Measured properties

Experiment gives C60 (298 K) a formation enthalpy of 2330 kJ/mol.

Experiments find that BaSiO3 (298 K) has a formation enthalpy of -1600 kJ/mol.

Experiments find that HgI2 (α (red, tetragonal), 298.15 K) has a formation enthalpy of -105 kJ/mol.

Experiments find that GeO2 (tetragonal, 298 K) has a formation enthalpy of -580 kJ/mol.

Experiment gives MnI2 a formation enthalpy of -266 kJ/mol.

Experiments find that CrK(SO4)2(H2O)12 (298 K) has a formation enthalpy of -5780 kJ/mol.

Experiments find that Sb2O3 (cubic, 298 K) has a formation enthalpy of -716 kJ/mol.

Experiment gives HgS (black, 298 K) a formation enthalpy of -54 kJ/mol.

Experiment gives SrUO4 (β, 298 K) a formation enthalpy of -1990 kJ/mol.

Experiment gives MnF2 (tetragonal, 298 K) a formation enthalpy of -847 kJ/mol.

Experiment gives Nb2C (298 K) a formation enthalpy of -195 kJ/mol.

Experiment gives ReO2(H2O)2 (precipitated, 298 K) a formation enthalpy of -1010 kJ/mol.

Experiments find that DyCl3 (beta, 298 K) has a formation enthalpy of -1000 kJ/mol.

Experiment gives GdOCl (298 K) a formation enthalpy of -979 kJ/mol.

Experiments find that RbF (298 K) has a formation enthalpy of -549 kJ/mol.

Experiment gives CuFeS2 (chalcopyrite, 298 K) a formation enthalpy of -186 kJ/mol.

Experiments find that Fe2O3 (298 K) has a formation enthalpy of -823 kJ/mol.

Experiment gives C60 (fullerene C60) a formation enthalpy of 2280 kJ/mol.

Experiment gives MoO2 (298 K) a formation enthalpy of -589 kJ/mol.

Experiments find that Ni3N has a formation enthalpy of -0.81 kJ/mol.

Experiment gives PbS (298.15 K) a formation enthalpy of -100 kJ/mol.

Experiments find that Na2SO4 (Fddd, thenardite, 298.15 K) has a formation enthalpy of -1390 kJ/mol.

Experiments find that Mn2O3 (298 K) has a formation enthalpy of -958 kJ/mol.

Experiment gives SnSe (298 K) a formation enthalpy of -92 kJ/mol.

Experiments find that (NH4)2C2O4 (298 K) has a formation enthalpy of -1120 kJ/mol.

Experiment gives (Co(NH3)4(NO2)2)NO3 (cis isomer, 298.15 K) a formation enthalpy of -899 kJ/mol.

Experiments find that CuTlSe (298 K) has a formation enthalpy of -80 kJ/mol.

Experiments find that NpBr4 (298 K) has a formation enthalpy of -771 kJ/mol.

Experiments find that CaSO4 (insoluble form, 298 K) has a formation enthalpy of -1430 kJ/mol.

Experiments find that NaF (Fm-3m, rocksalt, 298 K) has a formation enthalpy of -576 kJ/mol.

Experiment gives PbO (α) a formation enthalpy of -219 kJ/mol.

Experiment gives Ca2P2O7 (298 K) a formation enthalpy of -3340 kJ/mol.